As measured, RbCl (Fm-3m, rock-salt) is found to have a bulk modulus of 18.7 GPa.